| composition | density [g/cm³], experimental |
|---|---|
| Gd(NO3)3(H2O)6 | 2.322 |